{"formula": "NaBr(H2O)2 (at 589 nm, middle principal value)", "source": "lab-measured", "refractive index": 1.5192}
{"formula": "Ba2NaNb5O15 (at 457.9 nm, least principal value, 293 K)", "source": "lab-measured", "refractive index": 2.293}
{"formula": "AlF3 (at 550 nm, thin-film databook value)", "source": "lab-measured", "refractive index": 1.38}
{"formula": "Al (at 58.4 nm)", "source": "lab-measured", "refractive index": 0.71}
{"formula": "Na3.55K0.11Ca1.99Mg0.03Sr0.02Ba0.03Al8.17Fe0.06Si39.90O96(H2O)28.42 (Cmcm, at 589 nm, mordenite, natural hydrated mineral, composition from same locality, least principal value)", "source": "lab-measured", "refractive index": 1.473}
{"formula": "ZnGeP2 (at 10000 nm, in the basal plane)", "source": "lab-measured", "refractive index": 3.0788}
{"formula": "GaP (at 10600 nm, 298 K)", "source": "lab-measured", "refractive index": 3}
{"formula": "(NH4)2Ni(SO4)2(H2O)6 (P21/c, at 589 nm, nickel-boussingaultite, middle principal value)", "source": "lab-measured", "refractive index": 1.494}
{"formula": "Ca3Al2(SiO4)3 (Ia-3d, at 589 nm, grossular, nearly pure natural transparent green gem crystals)", "source": "lab-measured", "refractive index": 1.742}
{"formula": "LiNb0.08Ta0.92O3 (at 1060 nm, in the basal plane, 293 K)", "source": "lab-measured", "refractive index": 2.146}
{"formula": "ZnO (film, at 695 nm, c-axis textured sol-gel film, 298 K)", "source": "lab-measured", "refractive index": 1.94}
{"formula": "Na4P2O7(H2O)10 (at 589 nm, greatest principal value, 298 K)", "source": "lab-measured", "refractive index": 1.46}
{"formula": "Sn(TaO3)2 (at 589 nm, greatest principal value)", "source": "lab-measured", "refractive index": 2.499}
{"formula": "Ag3AsS3 (at 633 nm, in the basal plane)", "source": "lab-measured", "refractive index": 3.018}
{"formula": "ZrSiO4 (I41/amd, at 589 nm, zircon, least principal value)", "source": "lab-measured", "refractive index": 1.93}
{"formula": "CdSe (at 10600 nm, along c)", "source": "lab-measured", "refractive index": 2.462}
{"formula": "TiO2 (at 633 nm, along [010])", "source": "lab-measured", "refractive index": 2.58}
{"formula": "ZnS (band 0.6-15 um)", "source": "lab-measured", "refractive index": 2.2}
{"formula": "CdS (P63mc, at 1400 nm, wurtzite, in the basal plane, 300 K)", "source": "lab-measured", "refractive index": 2.3}
{"formula": "Mn2NaSi3O8(OH) (at 589 nm, serandite, greatest principal value)", "source": "lab-measured", "refractive index": 1.688}
{"formula": "Ca0.835Mg0.67Al10.33O17 (β''-alumina, in the basal plane)", "source": "lab-measured", "refractive index": 1.681}
{"formula": "As2S3 (at 671 nm, orpiment, middle principal value)", "source": "lab-measured", "refractive index": 2.81}
{"formula": "CdS (at 1000 nm, uniaxial crystal, in the basal plane)", "source": "lab-measured", "refractive index": 2.334}
{"formula": "PbO (P4/nmm, litharge)", "source": "lab-measured", "refractive index": 2.65}
{"formula": "Al(OH)3 (at 589 nm, gibbsite, single value)", "source": "lab-measured", "refractive index": 1.57}
{"formula": "Fe3Al4(PO4)4(OH)6(H2O)2 (at 589 nm, gormanite)", "source": "lab-measured", "refractive index": 1.653}
{"formula": "LiNbO3 (at 441.6 nm, stoichiometric composition, in the basal plane, 298 K)", "source": "lab-measured", "refractive index": 2.3906}
{"formula": "CaNiSi2O6 (at 589 nm, clinopyroxene, least principal value)", "source": "lab-measured", "refractive index": 1.7362}
{"formula": "CaV6O16(H2O)9 (at 589 nm, metahewettite, greatest principal value)", "source": "lab-measured", "refractive index": 2.23}
{"formula": "Al2SiO5 (P-1, at 589 nm, kyanite, average of mineral's range, middle principal value)", "source": "lab-measured", "refractive index": 1.721}
{"formula": "NH4H2PO4 (along c)", "source": "lab-measured", "refractive index": 1.48}
{"formula": "PbMoO4 (at 589 nm, wulfenite, along c)", "source": "lab-measured", "refractive index": 2.283}